Values from experiment

As measured, Fe0.502Co0.476V0.022 (2V-49Co-Fe wt%) is found to have a Curie temperature of 940 °C.
Mg0.75Fe2.25O4 (Fd-3m, spinel) was studied experimentally, and its Curie temperature equals 490 °C.
Fe (99% Fe) was studied experimentally, and its Curie temperature equals 770 °C.
Fe0.51Ni0.49 (nominal Fe-50% Ni, taken as weight percent) was studied experimentally, and its Curie temperature equals 460 °C.
BaFe12O19 (ceramic, sintered) was studied experimentally, and its Curie temperature equals 450 °C.
Ba0.5Sr0.5Fe10.8Zn0.6Ti0.6O19 (powder, minor secondary phase present) was studied experimentally, and its Curie temperature equals 340 °C.
CuCr2O4 was studied experimentally, and its Curie temperature equals -140 °C.
Fe0.9Ru0.1 was studied experimentally, and its Curie temperature equals 606 °C.
As measured, MnAs (P63/mmc, B8_1) is found to have a Curie temperature of 47 °C.
As measured, Fe (bcc (alpha)) is found to have a Curie temperature of 770 °C.
As measured, Ni49.2Mn29.6Ga21.3 is found to have a Curie temperature of 93 °C.
Gd (hcp) was studied experimentally, and its Curie temperature equals 20 °C.
As measured, Fe0.92Ge0.08 (disordered bcc) is found to have a Curie temperature of 755 °C.
As measured, FePt (P4/mmm, ordered tetragonal, AuCu type) is found to have a Curie temperature of 480 °C.
Fe3O4 (magnetite) was studied experimentally, and its Curie temperature equals 586 °C.
BaCo2Fe15.2Ga0.8O27 (P63/mmc, W-type hexagonal ferrite) was studied experimentally, and its Curie temperature equals 452 °C.